In2S3 (β) | lab-measured | melting point 1098 °C